Measured properties

Experiments find that C (heat of sublimation) has a cohesive energy of 7.39 eV per atom.
Experiments find that CaS (Fm-3m, rock-salt) has a cohesive energy of 4.85 eV per atom.
Experiments find that I (enthalpy of formation of gaseous atoms at 298 K, 298 K) has a cohesive energy of 1.11 eV per atom.
Experiment gives Fe2O3 a cohesive energy of 4.97 eV per atom.
Experiments find that Mg (heat of sublimation) has a cohesive energy of 1.5438 eV per atom.
Experiment gives La a cohesive energy of 4.491 eV per atom.
Experiment gives ZnI2 a cohesive energy of 1.83 eV per atom.
Experiment gives N (solid) a cohesive energy of 4.94 eV per atom.
Experiment gives BaS a cohesive energy of 4.7 eV per atom.
Experiments find that F (solid, at melting point) has a cohesive energy of 0.867 eV per atom.
Experiment gives Ag (standard sublimation enthalpy) a cohesive energy of 2.85 eV per atom.
Experiments find that GaSb has a cohesive energy of 2.96 eV per atom.
Experiments find that Hf (heat of sublimation at 298 K, 298 K) has a cohesive energy of 6.34 eV per atom.
Experiment gives Os (P63/mmc, hcp, 298.15 K) a cohesive energy of 8.11 eV per atom.
Experiments find that Y2O3 has a cohesive energy of 7.257 eV per atom.
Experiment gives I (orthorhombic, atomisation enthalpy at 298 K, 298 K) a cohesive energy of 1.105 eV per atom.
Experiment gives N2 (solid, at melting point, not 0 K) a cohesive energy of 4.94 eV per atom.
Experiments find that C (0 K) has a cohesive energy of 7.36 eV per atom.
Experiments find that CuI has a cohesive energy of 2.65 eV per atom.
Experiments find that Hg (solid, at 298.15 K or the melting point, not 0 K) has a cohesive energy of 0.694 eV per atom.
Experiments find that Rb (sublimation energy at 0 K, 0 K) has a cohesive energy of 0.893 eV per atom.
Experiment gives RuSe2 a cohesive energy of 4.59 eV per atom.
Experiments find that K2O (0 K) has a cohesive energy of 2.7338 eV per atom.
Experiment gives V (heat of condensation) a cohesive energy of 5.29 eV per atom.